Researchers measured LiFePO4 (olivine, for Li, along b, 419 K) and found that its diffusion coefficient is 2.4e-09 cm²/s.

Researchers measured Fe (chemical diffusion, 0-1.2 at% W, for W, 1603 K) and found that its diffusion coefficient is 2.4e-09 cm²/s.

Researchers measured Si (for Ti, 1173 K) and found that its diffusion coefficient is 2.96e-10 cm²/s.

Researchers measured AgBr (0-0.1 mol% Pb, for Pb, 472 K) and found that its diffusion coefficient is 1e-09 cm²/s.

When Ge (for Al, 1073 K) is measured, the diffusion coefficient is 1e-13 cm²/s.

When Fe0.087Mn2.913O4 (spinel, self-diffusion, in air, for Mn, 1593 K) is measured, the diffusion coefficient is 8.4e-10 cm²/s.

When C (Fd-3m, diamond, effective, trap-limited, deuterium from RF plasma, 3e20 cm-3 boron, homoepitaxial, for H, 563 K) is measured, the diffusion coefficient is 1.6e-15 cm²/s.

When Fe (3-4 at% Si, for Si, 1708 K) is measured, the diffusion coefficient is 1.1e-07 cm²/s.